composition, source, density [g/cm³]
"Fe2O3 (R-3c, hematite, initial density before shock)", measured, 5.27
"CaMg(CO3)2 (dolomite, mineral, from specific gravity)", measured, 2.85
"Dy (P63/mmc, α, hcp, 293 K)", measured, 8.557
"Se (R-3, rhombohedral (Se6 rings))", measured, 4.71
"Cu2SO3(H2O) (hexagonal, 288 K)", measured, 3.83
"FeCO3 (R-3c, siderite)", measured, 3.94
"YbB4 (tetragonal, theoretical (X-ray) density)", measured, 7.24
SrHo2S4 (orthorhombic), measured, 5.37
Sr(ClO3)2 (288 to 298 K), measured, 3.15
"Sr2SnS4 (orthorhombic, calculated from larger X-ray cell)", measured, 3.66
"Al2O3 (ceramic, hot pressed, essentially pure, typical tool material)", measured, 4
Ba0.56Sr0.44ZrO3 (theoretical density from X-rays), measured, 5.89
"(NH4)2SO4 (mascagnite, orthorhombic)", measured, 1.77
K3Ir(NO2)6 (Fm-3), measured, 3.297
"Bi0.9Lu0.1FeO3 (ceramic, rhombohedral perovskite, X-ray density, nominal composition)", measured, 8.3
ErCl3(H2O)6, measured, 2.604
"Zn2(AsO4)(OH)(H2O) (P21/c, legrandite, measured specific gravity)", measured, 3.975
"Cu (commercial purity, electrolytic (ETP), 298 K)", measured, 8.94
"Y3Al5O12 (garnet, Ce-doped)", measured, 4.55
"K0.001Na0.064Ca0.753Mg0.792Mn0.006Fe0.263Ti0.035Al0.385Si1.731O6 (C2/c, augite, X-ray density from cell)", measured, 3.4
Be (293 K), measured, 1.87
"Mg2GeO4 (Pnma, orthorhombic)", measured, 4.02
Cu2Se (monoclinic), measured, 6.84
"Ba3GaAs3 (orthorhombic, calculated from X-ray cell, 200 K)", measured, 5.17